Laboratory data

- H3PO4: melting point (measured) 315.51 K
- Re (hexagonal): melting point (measured) 3463 K
- AgNO3 (β): melting point (measured) 484 K
- BeBr2 (orthorhombic): melting point (measured) 781.15 K